Experiments find that Be (polycrystal, grade S-200-FH) has a Poisson's ratio of 0.08.
Experiments find that B4C has a Poisson's ratio of 0.15.